Reported measurements

Measurements on Al (atomisation enthalpy at 298 K, from standard state, 298 K) yield a cohesive energy of 329.7 kJ/mol.
By experiment, one obtains for Al (enthalpy of atomisation at 298 K, 298 K) a cohesive energy of 330.9 kJ/mol.
Measurements on Ba (standard enthalpy of sublimation) yield a cohesive energy of 178 kJ/mol.
Measurements on Au (heat of sublimation) yield a cohesive energy of 368.2 kJ/mol.
By experiment, one obtains for Lu (P63/mmc, hcp) a cohesive energy of 427.05 kJ/mol.
By experiment, one obtains for Cd (sublimation enthalpy at 298 K, 298 K) a cohesive energy of 112.2 kJ/mol.
Measurements on Be (standard enthalpy of atomization, 298 K) yield a cohesive energy of 324 kJ/mol.
By experiment, one obtains for SiO2 (α-quartz, atomisation enthalpy at 25 °C, 298 K) a cohesive energy of 1857 kJ/mol.
Measurements on ScAs yield a cohesive energy of 945 kJ/mol.
By experiment, one obtains for Fe (atomisation enthalpy at 25 C, 298 K) a cohesive energy of 416.3 kJ/mol.
Measurements on Si (enthalpy of atomisation at 298 K, 298 K) yield a cohesive energy of 450 kJ/mol.
Measurements on Rh (sublimation enthalpy to monatomic gas at 298 K, 298 K) yield a cohesive energy of 556.9 kJ/mol.
By experiment, one obtains for Mn (enthalpy of atomisation) a cohesive energy of 284 kJ/mol.
By experiment, one obtains for W (heat of sublimation) a cohesive energy of 837.36 kJ/mol.
By experiment, one obtains for V (enthalpy of atomization at 25 C, 298 K) a cohesive energy of 502 kJ/mol.
Measurements on P (enthalpy of atomization from standard state, 298 K) yield a cohesive energy of 315 kJ/mol.
By experiment, one obtains for Ba (standard enthalpy of atomisation, 298 K) a cohesive energy of 180 kJ/mol.
Measurements on Mn (sublimation enthalpy at 298.15 K, 298 K) yield a cohesive energy of 285 kJ/mol.
By experiment, one obtains for S (rhombic, standard enthalpy of atomisation, not 0 K energy) a cohesive energy of 276.98 kJ/mol.
Measurements on Ti (enthalpy of atomisation at 298 K, from standard state, 298 K) yield a cohesive energy of 469.9 kJ/mol.
Measurements on Cs (enthalpy of atomisation at 298 K, from standard state, 298 K) yield a cohesive energy of 78.2 kJ/mol.
Measurements on In (enthalpy of atomisation at 298.15 K, 298 K) yield a cohesive energy of 236.73 kJ/mol.
By experiment, one obtains for Pd (0 K) a cohesive energy of 376 kJ/mol.
Measurements on Nd (enthalpy of atomization) yield a cohesive energy of 328 kJ/mol.
Measurements on W (enthalpy of atomisation at 298.15 K, 298.15 K) yield a cohesive energy of 849.4 kJ/mol.
By experiment, one obtains for Mg(OH)2 (standard enthalpy of atomization) a cohesive energy of 2007 kJ/mol.
By experiment, one obtains for Ti (atomization enthalpy at 298 K, 298 K) a cohesive energy of 471 kJ/mol.
Measurements on ZnSe yield a cohesive energy of 532 kJ/mol.
Measurements on Fe (enthalpy of atomisation at 298 K, 298 K) yield a cohesive energy of 418 kJ/mol.
Measurements on Ti (enthalpy of atomization) yield a cohesive energy of 469 kJ/mol.
By experiment, one obtains for Ra (standard sublimation enthalpy, 298 K) a cohesive energy of 159 kJ/mol.
Measurements on SiC (P63mc, 6H, enthalpy of atomisation from thermochemical data, 298 K) yield a cohesive energy of 1238.6 kJ/mol.